Measured properties

| formula | linear thermal expansion coefficient [10⁻⁶/K], experimental |
|---|---|
| Er2(WO4)3 (orthorhombic, along c, 473 to 1073 K) | -6.7 |
| Fe3C (Pnma, polycrystal, cementite, average, ferromagnetic state below Curie temperature) | 6.8 |
| ZrO2 (300 to 453 K) | 4.5 |
| Sn (in the basal plane, 293 K) | 15 |
| U (P42/mnm, β, within 667-775 C stability range, in the basal plane) | 23.6 |
| Sn (white, 200 K) | 19.6 |
| C (graphite, HOPG, along c) | 25 |
| SiC (ceramic, sintered, 293 to 1273 K) | 4.6 |
| BaB2Si2O8 (powder, maleevite, along a, 303 to 1173 K) | 16.3 |
| Al2O3 (along c) | 9 |
| Ag (1200 K) | 28.1 |
| NbC (Fm-3m, ceramic, NaCl type, 293 to 1273 K) | 6.5 |
| SiC (α, hexagonal) | 5.68 |
| YbB12 (300 K) | 3.75 |
| Si | 2.35 |
| SiO2 (amorphous, 293 to 1273 K) | 0.65 |
| Nd0.5Sr0.5CoO3 (Pnma, ceramic, orthorhombic GdFeO3-type perovskite, average on heating in air, oxygen content 3-delta) | 18.9 |
| NH4H2PO4 (tetragonal paraelectric, along a, 293 K) | 30.1 |
| Al6Si2O13 (orthorhombic, along a, 573 to 1173 K) | 3.9 |
| MoSi2 (tetragonal, in the basal plane, 293 to 1073 K) | 7.8 |
| Be (polycrystal, O-30H grade, slight BeO content) | 11.46 |
| TiO2 (brookite, along c, 298 to 898 K) | 10.7 |
| Pd (123 K) | 9.2 |
| WC (film, hexagonal) | 6.2 |